## Bi2.5Na2.5(NH4)2(SO4)6(H2O) (campostriniite, natural sample, some K replacing NH4)
Experimental results
monoclinic angle β: 113.97 °

## S (γ (monoclinic S8))
Experimental results
monoclinic angle β: 112.9 °

## Mg0.35(Zr0.85Nb0.15)2(PO4)3 (monoclinic)
Experimental results
monoclinic angle β: 125.17 °

## ZnMoO4 (powder, β)
Experimental results
monoclinic angle β: 90.331 °

## CsYb(SO4)2(H2O)4
Experimental results
monoclinic angle β: 94.4 °

## K4Na2TeO6
Experimental results
monoclinic angle β: 122.74 °

## CaB3O4(OH)3(H2O) (colemanite, 298 K)
Experimental results
monoclinic angle β: 110.12 °

## CaCrF5 (CaCrF5 type)
Experimental results
monoclinic angle β: 115.8 °

## NH4Al(BP2O8(OH)) (monoclinic)
Experimental results
monoclinic angle β: 103.67 °

## Pb5Sb4S11 (boulangerite, monoclinic cell)
Experimental results
monoclinic angle β: 100.71 °

## Na8Ge4Se10 (monoclinic)
Experimental results
monoclinic angle β: 92.9 °

## Rb3(NO3)(B12H12) (monoclinic, distorted anti-perovskite)
Experimental results
monoclinic angle β: 98.958 °

## Pb4Ag3CuSb12S24 (nakaseite)
Experimental results
monoclinic angle β: 90 °

## Yb2GeSe4
Experimental results
monoclinic angle β: 108 °

## LiCr0.05Mn0.95O2 (powder, monoclinic)
Experimental results
monoclinic angle β: 115.98 °

## RbSm(SO4)2(H2O)4 (powder, monoclinic)
Experimental results
monoclinic angle β: 97.1 °

## NbOI2 (monoclinic)
Experimental results
monoclinic angle β: 105 °

## ZrO2 (baddeleyite)
Experimental results
monoclinic angle β: 99.2 °

## (NH4)4UF8
Experimental results
monoclinic angle β: 121.3 °

## Pb2O(SO4) (lanarkite)
Experimental results
monoclinic angle β: 115.93 °

## CdRb2(PO3)4 (P21/n setting)
Experimental results
monoclinic angle β: 101.94 °

## CaB6O10(H2O)5 (gowerite)
Experimental results
monoclinic angle β: 91 °

## BaAl2Si2O8 (paracelsian, monoclinic)
Experimental results
monoclinic angle β: 90 °

## MoCl5 (monoclinic)
Experimental results
monoclinic angle β: 95.7 °

## BaMn2FeO(Si2O7)(OH) (ericssonite)
Experimental results
monoclinic angle β: 95.5 °

## K2MoO(O2)F4(H2O)
Experimental results
monoclinic angle β: 98.3 °

## NpBr3(H2O)6 (monoclinic hexahydrate)
Experimental results
monoclinic angle β: 92.99 °

## NiSi2Se4 (monoclinic)
Experimental results
monoclinic angle β: 91.84 °

## Al2Si2O5(OH)4 (dickite)
Experimental results
monoclinic angle β: 103.82 °

## Y6I7C2
Experimental results
monoclinic angle β: 123.55 °

## Pd6P
Experimental results
monoclinic angle β: 110.41 °

## MgHo4S7 (Y5S7 type)
Experimental results
monoclinic angle β: 105.45 °